Laboratory data

Measurements on GaSb (approximate, 300 K) yield an electron mobility of 4000 cm²/(V s).
Measurements on GaAs (film, 7e+17 carriers per cm³, n-type, Si-doped, homoepitaxial on GaAs, Hall, 300 K) yield an electron mobility of 2500 cm²/(V s).
Measurements on InSb (intrinsic, 298 K) yield an electron mobility of 77000 cm²/(V s).
Measurements on Si (approximate, 298 K) yield an electron mobility of 1400 cm²/(V s).
By experiment, one obtains for CdSe (P63mc, wurtzite) an electron mobility of 660 cm²/(V s).
By experiment, one obtains for La2.25Ca0.778Te4 (polycrystal, 1.3e+21 carriers per cm³, Hall, 298 K) an electron mobility of 3.8 cm²/(V s).
By experiment, one obtains for In0.53Ga0.47As (F-43m, zincblende, 300 K) an electron mobility of 13800 cm²/(V s).
By experiment, one obtains for ZnO (film, 6.3e+19 carriers per cm³, Al-doped (1.2 wt%), DC sputtered, annealed) an electron mobility of 27 cm²/(V s).
By experiment, one obtains for InP an electron mobility of 4800 cm²/(V s).
By experiment, one obtains for GaAs (5.3e+06 carriers per cm³, semi-insulating, O-doped, single-carrier analysis, Hall, 300 K) an electron mobility of 5100 cm²/(V s).
Measurements on In2O3 (film, doped with 0.3 at.% Eu, polycrystalline film annealed at 250 C for 1 h in N2, Hall, 298 K) yield an electron mobility of 11.85 cm²/(V s).
Measurements on C (adamantine, Hall, 300 K) yield an electron mobility of 1800 cm²/(V s).